Reported measurements

Y3Fe5O12 (garnet, K1, 4.2 K) by measurement -> magnetic anisotropy constant -0.00248 MJ/m³
Fe2O3 (P4132, γ (maghemite), 298 K) by measurement -> magnetic anisotropy constant -0.005 MJ/m³
Gd2Fe14B (effective K1, 4.2 K) by measurement -> magnetic anisotropy constant 0.5 MJ/m³
BaFe12O19 (P63/mmc, magnetoplumbite, uniaxial Ku, easy axis c, rounded value for hexagonal ferrites) by measurement -> magnetic anisotropy constant 0.3 MJ/m³
Mg0.95Fe2.05O4 (polycrystal, spinel, K1, 299 K) by measurement -> magnetic anisotropy constant -0.0033 MJ/m³
FePt (P4/mmm, L1_0, uniaxial, approximate, upper value for chemically ordered alloy, 300 K) by measurement -> magnetic anisotropy constant 7 MJ/m³
Fe (Im-3m, bcc, 77 K) by measurement -> magnetic anisotropy constant 0.056 MJ/m³
Co0.01Fe2.99O4 (295 K) by measurement -> magnetic anisotropy constant 0 MJ/m³
BaFe12O19 (uniaxial, c easy axis) by measurement -> magnetic anisotropy constant 0.33 MJ/m³
SrFe12O19 (298 K) by measurement -> magnetic anisotropy constant 0.35 MJ/m³
NiFe2O4 (cubic, 298 K) by measurement -> magnetic anisotropy constant -0.0062 MJ/m³
Co (hexagonal compact, K1, 298 K) by measurement -> magnetic anisotropy constant 0.412 MJ/m³
FePt (P4/mmm, L1_0, uniaxial, L1_0 ordered) by measurement -> magnetic anisotropy constant 7 MJ/m³
Fe0.81Ga0.19 (near sign change, large measurement scatter) by measurement -> magnetic anisotropy constant -0.003 MJ/m³
LaCo4B (K1, 4.2 K) by measurement -> magnetic anisotropy constant 0.58 MJ/m³
Mn1.2Fe1.8O4 (88 K) by measurement -> magnetic anisotropy constant -0.02 MJ/m³